Values from experiment

| composition | Debye temperature [K], experimental |
|---|---|
| MoC0.54 (α, orthorhombic, calorimetric) | 473 |
| NH4Al(SO4)2(H2O)12 (cubic, Hill average of room-temperature constants, elastic, 298 K) | 348.7 |
| Cu2O (cubic) | 188 |
| I2 (for T near half the Debye temperature, calorimetric) | 105 |
| H2 (P63/mmc, hcp, 75% ortho-H2, near zero pressure, calorimetric, 4.2 K) | 116 |
| N2 (solid, determined at T about half the Debye temperature, calorimetric) | 70 |
| MnSe (cubic) | 360 |
| As (fit where Cv is about half the Dulong-Petit value, calorimetric) | 285 |
| CsI (Pm-3m, CsCl structure, near 0 K, calorimetric, 0 K) | 128 |
| Te (from heat capacity at T near half the Debye temperature, calorimetric) | 130 |
| NaCl (from low-temperature heat capacity at T, calorimetric, 20 K) | 288 |
| KH2PO4 (elastic) | 237 |